In the laboratory, ZnSe (sphalerite, 298 K) shows an electron mobility of 540 cm²/(V s). According to lab measurements, GaP (1e+18 carriers per cm³, approximate value, 300 K) has an electron mobility of 100 cm²/(V s). In the laboratory, CdO (film, 2.4e+19 carriers per cm³, n-type, LPCVD film deposited at 450 C) shows an electron mobility of 216 cm²/(V s). According to lab measurements, AlSb (F-43m, zincblende, approximate, doping below 1e15 cm-3, 300 K) has an electron mobility of 200 cm²/(V s). According to lab measurements, ZnIn2S4 (approximate, under illumination, high-resistivity crystal, Hall, 298 K) has an electron mobility of 50 cm²/(V s). According to lab measurements, ZnO (film, 2.8e+16 carriers per cm³, on PET plastic) has an electron mobility of 20 cm²/(V s). In the laboratory, SiC (P63mc, film, 4H, lightly doped n-type epilayer, 298 K) shows an electron mobility of 851 cm²/(V s). In the laboratory, InP (n-type, doped, majority carrier, 298 K) shows an electron mobility of 3200 cm²/(V s). According to lab measurements, C (Fd-3m, diamond, typical value, depends on purity, 298 K) has an electron mobility of 1800 cm²/(V s). According to lab measurements, CdS (2e+18 carriers per cm³, n-type, Ga-doped, Hall, 298 K) has an electron mobility of 259 cm²/(V s). According to lab measurements, Si (Fd-3m, diamond, lattice mobility, 300 K) has an electron mobility of 1350 cm²/(V s). According to lab measurements, Si (lightly doped, approximate) has an electron mobility of 1400 cm²/(V s). In the laboratory, In2O3 (film, 4e+19 carriers per cm³, undoped, planar magnetron sputtered) shows an electron mobility of 19 cm²/(V s). In the laboratory, KBr (photoelectrons, crystal containing F centres, before F-F' conversion, Hall, 7.7 K) shows an electron mobility of 11000 cm²/(V s). According to lab measurements, ZnO (P63mc, film, 1.2e+21 carriers per cm³, wurtzite, n-type, Al-N codoped polycrystalline film, annealed in 30% N2 at 300 C, Hall) has an electron mobility of 0.23 cm²/(V s). According to lab measurements, InP (film, 3.2e+14 carriers per cm³, undoped MOVPE epilayer, 77 K) has an electron mobility of 181000 cm²/(V s).